Values from experiment

KBr (infinite dilution, for Tl, 793 to 973 K) | experimental | diffusion prefactor D0 4.1e-05 cm²/s
Ge (effective diffusivity, dissociative mechanism, for Ag) | experimental | diffusion prefactor D0 0.000162 cm²/s
Ge (for As, 900 to 1200 K) | experimental | diffusion prefactor D0 4.5 cm²/s
Ge (for Ag) | experimental | diffusion prefactor D0 0.04 cm²/s
Mg2SiO4 (olivine, Fe-Mg interdiffusion, extrapolated to pure forsterite, for Fe, along c) | experimental | diffusion prefactor D0 0.0108 cm²/s
Fe (fcc, for C) | experimental | diffusion prefactor D0 0.15 cm²/s
Pb0.95Sn0.05 (polycrystal, for Ag, 423 to 573 K) | experimental | diffusion prefactor D0 0.048 cm²/s
Fe0.9205Al0.0795 (polycrystal, for Fe) | experimental | diffusion prefactor D0 4.5 cm²/s
Cu0.84Al0.16 (for Al, 1073 K) | experimental | diffusion prefactor D0 252 cm²/s
Mo (Im-3m, bcc, for N) | experimental | diffusion prefactor D0 0.003 cm²/s
Ni33.3Zr66.7 (amorphous, for Pt) | experimental | diffusion prefactor D0 90000 cm²/s
PbSe (1e+18 carriers per cm³, for Cd) | experimental | diffusion prefactor D0 17.6 cm²/s
Ag (infinite dilution, for Sn) | experimental | diffusion prefactor D0 0.25 cm²/s
InP (for Zn, 1023 to 1173 K) | experimental | diffusion prefactor D0 1.6e-08 cm²/s
H2O (P63/mmc, Ih, lattice self-diffusion, for H2O) | experimental | diffusion prefactor D0 9.1 cm²/s
Cu0.8Zn0.2 (α, chemical interdiffusion coefficient, for Zn) | experimental | diffusion prefactor D0 0.09 cm²/s
Be (polycrystal, for C) | experimental | diffusion prefactor D0 3.2e-05 cm²/s
Cu (for Sn) | experimental | diffusion prefactor D0 0.14 cm²/s
Ni0.75Sb0.25 (polycrystal, β, for Ni, 873 to 1272 K) | experimental | diffusion prefactor D0 0.00069 cm²/s
SiO2 (amorphous, film, ion implanted, N2 ambient, for As) | experimental | diffusion prefactor D0 67.25 cm²/s
Ti (alpha, for P, along c, 973 to 1123 K) | experimental | diffusion prefactor D0 4.7 cm²/s
Si (intrinsic, substitutional dopant, for B) | experimental | diffusion prefactor D0 5.1 cm²/s
Fe (γ, for Mn) | experimental | diffusion prefactor D0 0.35 cm²/s
Fe0.726Cr0.274 (polycrystal, for S, 1123 to 1473 K) | experimental | diffusion prefactor D0 0.0306 cm²/s
Cu (dilute, for Si) | experimental | diffusion prefactor D0 0.07 cm²/s
CdSe (chemical interdiffusion, Cd into CdSe, Cd-rich atmosphere, for Cd, 1173 to 1373 K) | experimental | diffusion prefactor D0 3000000 cm²/s
Ti (dilute, for Mo, 1173 to 1523 K) | experimental | diffusion prefactor D0 0.008 cm²/s
ZnSe (for Cu, 673 to 1073 K) | experimental | diffusion prefactor D0 0.0001 cm²/s
ZnTe (in tellurium vapour, for Te, 1053 to 1223 K) | experimental | diffusion prefactor D0 19000 cm²/s
Si (low dopant concentration, for Fe, 1373 to 1523 K) | experimental | diffusion prefactor D0 0.0062 cm²/s
SiC (from vapor phase, for Al) | experimental | diffusion prefactor D0 8 cm²/s
Cu2O (for Cu, 1073 to 1323 K) | experimental | diffusion prefactor D0 0.0436 cm²/s